## GaSe (P63/mmc, hexagonal, in the basal plane)
Experimental results
static permittivity: 10.6

## CaAl2Si2O8 (ceramic, anorthite, microwave frequency)
Experimental results
static permittivity: 7.4

## HfO2 (bulk value)
Experimental results
static permittivity: 25

## I2 (50 kHz to 10 MHz, along a, 298 K)
Experimental results
static permittivity: 6